Reported measurements

When Mg70Zn30 (amorphous, metallic glass, high-temperature limit, from second moment of generalized frequency distribution, 296 K) is measured, the Debye temperature is 327 K.

When MnO (Fm-3m, B1) is measured, the Debye temperature is 534 K.

Researchers measured Fe (Im-3m, bcc) and found that its Debye temperature is 411 K.

Researchers measured Pb (measured at about half the Debye temperature) and found that its Debye temperature is 105 K.

Researchers measured Pb (fit over the temperature range, calorimetric, 14 to 573 K) and found that its Debye temperature is 88 K.

When Au (fit to specific heat at temperatures near the Debye temperature, calorimetric) is measured, the Debye temperature is 185 K.

Researchers measured CdCr2S4 (Fd-3m, spinel, calorimetric, 172 to 673 K) and found that its Debye temperature is 415 K.

Researchers measured NaI (from elastic constants extrapolated to 0 K, elastic, 0 K) and found that its Debye temperature is 167 K.

Researchers measured Mg1.8Fe0.2SiO4 (olivine, elastic, 1000 K) and found that its Debye temperature is 688 K.

When KI (Fm-3m, NaCl structure, low-temperature limit, calorimetric, 0 K) is measured, the Debye temperature is 132.3 K.

Researchers measured CdSb (80 K) and found that its Debye temperature is 180 K.

Researchers measured Ag (from electrical resistivity, resistivity) and found that its Debye temperature is 203 K.

Researchers measured ZnS (from room-temperature elastic constants, elastic, 298 K) and found that its Debye temperature is 306 K.

When Ba0.6K0.4BiO3 (calorimetric) is measured, the Debye temperature is 325 K.

When YBa2Cu3O7 (calorimetric) is measured, the Debye temperature is 375 K.

Researchers measured Bi (calorimetric, 298 K) and found that its Debye temperature is 111 K.

Researchers measured Ge (Fd-3m, diamond cubic, elastic) and found that its Debye temperature is 377 K.

When Ti (approximate value) is measured, the Debye temperature is 430 K.

Researchers measured ThO2 (overall characteristic temperature, diffraction) and found that its Debye temperature is 393 K.

When Yb (calorimetric, 0.4 to 4 K) is measured, the Debye temperature is 118.1 K.

When Nd (measured at about half the Debye temperature) is measured, the Debye temperature is 150 K.

Researchers measured ZnSiP2 (I-42d, extrapolated to 0 K, calorimetric) and found that its Debye temperature is 445.2 K.

When H2 (solid, ortho-hydrogen, from data near half the Debye temperature, calorimetric) is measured, the Debye temperature is 105 K.

When CsCl (Pm-3m, CsCl type, diffraction, 298 K) is measured, the Debye temperature is 148 K.

When EuS (Fm-3m, cubic) is measured, the Debye temperature is 262 K.

Researchers measured Sr8Ga16Si30 (clathrate type-I, calorimetric) and found that its Debye temperature is 370 K.

Researchers measured Ti3GeC2 (312 MAX phase, calorimetric) and found that its Debye temperature is 637 K.

Researchers measured Nb (fit at T near theta/2, calorimetric) and found that its Debye temperature is 265 K.

Researchers measured Ne (solid, from data near half the Debye temperature, calorimetric) and found that its Debye temperature is 60 K.

When Cd (from heat capacity at T near half the Debye temperature, calorimetric) is measured, the Debye temperature is 165 K.

When ZrNi2Sn (Heusler) is measured, the Debye temperature is 318 K.

When Al2O3 is measured, the Debye temperature is 1030 K.